Experimental results

## Ta (bcc, heat of sublimation)
Measured results
cohesive energy: 187 kcal/mol

## CsF (six-coordinate structure)
Measured results
cohesive energy: 169 kcal/mol